The energy gap in SrBi₂Ta₂O₉ amounts to around 4.0 eV.

Consider Cs₂BiAgCl₆, which has an energy gap of approximately 2.77 eV.